Al (Fm-3m, isothermal) | experimental | bulk modulus 72.5 GPa
Ne (solid, low temperature, not extrapolated to 0 K) | experimental | bulk modulus 1 GPa
Fe2O3 (R-3c, powder, hematite, isothermal, pressure derivative assumed 4) | experimental | bulk modulus 199 GPa
NaNO2 (isothermal) | experimental | bulk modulus 21.9 GPa
CsBr | experimental | bulk modulus 14.5 GPa
SiC (polycrystal, cubic, 293 K) | experimental | bulk modulus 210 GPa
Ge (polycrystal, isotropic aggregate, averaged from measured single-crystal elastic constants, 300 K) | experimental | bulk modulus 76 GPa
Al2O3 (ceramic) | experimental | bulk modulus 257 GPa
Er (hcp) | experimental | bulk modulus 44 GPa
Tm (298 K) | experimental | bulk modulus 45.6 GPa
Fe (Im-3m, bcc) | experimental | bulk modulus 163 GPa
B6O (ceramic, with <1% boron, extrapolated to zero porosity, 298 K) | experimental | bulk modulus 223 GPa
Sr (fcc) | experimental | bulk modulus 12 GPa
BeAlSiO4OH (euclase, isothermal, pressure derivative assumed 4) | experimental | bulk modulus 159 GPa
GaP | experimental | bulk modulus 88.7 GPa
LiF (Fm-3m, NaCl structure) | experimental | bulk modulus 66.51 GPa
W7Re13B (cubic, 3rd order Birch-Murnaghan fit, 298 K) | experimental | bulk modulus 323 GPa
CsBr (from single-crystal elastic constants, 293 K) | experimental | bulk modulus 15.9 GPa
Fe60Ni20B20 (amorphous, metallic glass, derived from measured elastic constants, 298 K) | experimental | bulk modulus 206 GPa
ErH3 (hcp, pressure derivative fixed at 4) | experimental | bulk modulus 70 GPa
CaF2 (from single-crystal elastic constants, 240 K) | experimental | bulk modulus 92.3 GPa
C (diamond, isothermal) | experimental | bulk modulus 443 GPa
MnO (Fm-3m, halite) | experimental | bulk modulus 148 GPa
Y3Ga5O12 (Ia-3d, garnet, from measured elastic constants) | experimental | bulk modulus 175 GPa